Values from experiment

Task: give the experimental result for Al2O3 (ceramic, submicron grains).
Answer: Young's modulus 390 GPa

Task: give the experimental result for ZrC (cubic, approximate).
Answer: Young's modulus 440 GPa

Task: give the experimental result for Fe (α).
Answer: Young's modulus 200 GPa

Q: What Young's modulus has been measured for U (approximate, depends on manufacture, 373 K)?
A: 186 GPa.